formula	thermal conductivity (experimental) [W/(m K)]
U (orthorhombic, 293 K)	28